Measured properties

As measured, PbMoO4 (wulfenite, 298.15 K) is found to have a standard entropy of 166.1 J/(mol K). CaSO4(H2O)0.5 (α, macrocrystalline) was studied experimentally, and its standard entropy equals 130.5 J/(mol K). As measured, HReO4 (298 K) is found to have a standard entropy of 158 J/(mol K). NaCl (298.15 K) was studied experimentally, and its standard entropy equals 72.2 J/(mol K). MnCl2 (298 K) was studied experimentally, and its standard entropy equals 117.2 J/(mol K). B(OH)3 (298.15 K) was studied experimentally, and its standard entropy equals 89.95 J/(mol K). Ca3(PO4)2 (alpha) was studied experimentally, and its standard entropy equals 240.91 J/(mol K). As measured, TaC (298.15 K) is found to have a standard entropy of 42.373 J/(mol K). As measured, Cu(IO3)2(H2O) is found to have a standard entropy of 247.27 J/(mol K). As measured, TeP2O7 (298 K) is found to have a standard entropy of 174 J/(mol K). SrI2 (298 K) was studied experimentally, and its standard entropy equals 159.1 J/(mol K). RbClO3 (298.15 K) was studied experimentally, and its standard entropy equals 151.8 J/(mol K).